## Hf (P63/mmc, hcp, 293 K)
Measured results
density: 13 g/cm³

## NbO (cubic, theoretical density)
Measured results
density: 7.3 g/cm³

## LaF3 (111 K)
Measured results
density: 6 g/cm³

## Mg2Al4Si5O18 (indialite)
Measured results
density: 2.5 g/cm³